Experimental results

Q: What monoclinic angle β has been measured for ErCl3(H2O)6 (298 K)?
A: 93.75 °.

Q: What monoclinic angle β has been measured for PbSeO3 (paramolybdomenite)?
A: 103.33 °.

Task: give the experimental result for FeCl2(H2O)2.
Answer: monoclinic angle β 98.1 °

Q: What monoclinic angle β has been measured for KNaPt(CN)4(H2O)3?
A: 115.09 °.